Experimental results

[lab-measured] PbO (298 K): heat capacity = 46.1 J/(mol K)
[lab-measured] ZrSiO4 (corrected for Fe2O3 and excess SiO2, 294.8 K): heat capacity = 97.8 J/(mol K)
[lab-measured] Pb (approximate value, 294 K): heat capacity = 26 J/(mol K)
[lab-measured] Cd (P63/mmc, hcp, 298.15 K): heat capacity = 25.98 J/(mol K)
[lab-measured] U (273 to 371 K): heat capacity = 27.9 J/(mol K)
[lab-measured] NpSb (298.15 K): heat capacity = 48.9 J/(mol K)
[lab-measured] MgAl2O4 (Fd-3m, spinel, 298 K): heat capacity = 116 J/(mol K)
[lab-measured] FeCl2 (lawrencite, 298 K): heat capacity = 76.34 J/(mol K)